[measured] Bi (298 K): work function = 4.46 eV
[measured] V (bulk): work function = 4.3 eV
[measured] WO3 (film, polycrystalline): work function = 6.8 eV
[measured] Ni (fcc): work function = 5.15 eV
[measured] Zn (approximate, surface state affects value): work function = 4.27 eV
[measured] W (mean of several measurements): work function = 4.5 eV
[measured] C (graphene, approximate value): work function = 4.5 eV
[measured] BiOBr (powder, as-prepared powder, n-type): work function = 3.79 eV
[measured] V (mean of literature values, surface cleanliness less certain): work function = 4.11 eV
[measured] Ti (P63/mmc, hcp): work function = 4.33 eV
[measured] Ag (clean surface in vacuum, average value): work function = 4.3 eV
[measured] VC (cubic face-centered, effective work function, 1800 K): work function = 4.07 eV
[measured] W ((211) face): work function = 4.84 eV
[measured] In (average over several experimental determinations): work function = 3.8 eV
[measured] Zn: work function = 4.3 eV
[measured] Ge (cleaved surface after annealing at 450 K, p-type sample): work function = 4.61 eV
[measured] Sn (tetragonal): work function = 4.51 eV
[measured] Ta (thermionic cathode): work function = 4.2 eV
[measured] CrB (298 K): work function = 3.03 eV
[measured] C (graphite, before K adsorption): work function = 4.7 eV
[measured] Rh (polycrystal, from Richardson plot): work function = 4.8 eV
[measured] Hf (polycrystal, from Richardson plot): work function = 3.6 eV
[measured] Bi: work function = 4.32 eV
[measured] Ta (wire annealed at 2500 K in high vacuum): work function = 4.1 eV
[measured] W (polycrystal, mean value for polycrystalline surfaces): work function = 4.52 eV
[measured] MgO (effective thermionic work function at T, 1400 K): work function = 4.4 eV
[measured] Al ((111) face): work function = 4.23 eV
[measured] Mg (P63/mmc, hcp (A3)): work function = 3.67 eV
[measured] Zn (clean surface in vacuum): work function = 4.24 eV
[measured] Pd (face-centered cubic): work function = 5.12 eV
[measured] Nb (polycrystal, from Richardson plot): work function = 4.19 eV
[measured] ZnO ((0001) face, Zn-terminated, low temperature, flat band): work function = 3.75 eV